Experimental results

compound & method & linear thermal expansion coefficient [10⁻⁶/K] \\
\hline
Ba2NaNb5O15 (along c, 473 to 523 K) & experiment & 16 \\
Hg0.8Cd0.2Te (290 K) & experiment & 4.26 \\
Bi2Sr2Ca2Cu3O10 (Bi2223, along c, 293 K) & experiment & 15 \\
Ca2SiO4 (β, 298 to 1273 K) & experiment & 14.36 \\
SiO2 (β quartz, mean from 25 C, spans α-β transition, 298 to 1273 K) & experiment & 14.58 \\
Fe & experiment & 10.2 \\
Al22.667O28N4 (nominal composition, x typically 1, 300 to 473 K) & experiment & 5.8 \\
LiLuF4 (along c, 300 K) & experiment & 10.8 \\
LiH (Fm-3m, NaCl type, natural Li, 78 to 300 K) & experiment & 21 \\
Mg2SiO4 (forsterite, along a, 150 K) & experiment & 2.95 \\
Cr (bcc) & experiment & 6.12 \\
Zn (hexagonal, along c, 300 K) & experiment & 64 \\
Pd (mean coefficient) & experiment & 11.1 \\
SiC (1773 K) & experiment & 5.5 \\
Al2O3 (ceramic, typical substrate value) & experiment & 6.5 \\
KCl (Fm-3m, NaCl structure, 300 K) & experiment & 35 \\
Al2O3 (ceramic, typical pure alumina cutting tool, 298 K) & experiment & 7 \\
NbC & experiment & 6.84 \\
SiO2 (quartz, typical value, in the basal plane) & experiment & 14 \\
Cr2GeC (211 MAX phase, along a) & experiment & 12.9 \\
ThO2 (773 K) & experiment & 9 \\
Sb (298 K) & experiment & 11.3 \\
Sn19.3Cu1.7Zn3P19.9I8 (clathrate) & experiment & 10 \\
AlN (P63mc, wurtzite, 293 to 1623 K) & experiment & 6.09 \\
Cu (polycrystal, coarse-grained, 110 to 293 K) & experiment & 16 \\
Al2O3 & experiment & 7.9 \\
TiC (cubic) & experiment & 7.74 \\
KI (cubic) & experiment & 40.3 \\
Y (in the basal plane, 300 K) & experiment & 4.6 \\
W (873 K) & experiment & 4.2 \\
SiO2 (quartz, in the basal plane, 273 to 573 K) & experiment & 16.9 \\
CaCO3 (Pnma, aragonite, along obtuse bisector of optic axes, 313 K) & experiment & 17.19 \\